Measured properties

[lab-measured] Pt0.947W0.053 (5 wt% W): Vickers hardness = 135 kgf/mm²
[lab-measured] CuInS2 (roquesite, approximate value, VHN 50 load): Vickers hardness = 240 kgf/mm²
[lab-measured] Ag (fcc, annealed): Vickers hardness = 26 kgf/mm²
[lab-measured] Cr3C2 (orthorhombic): Vickers hardness = 1336 kgf/mm²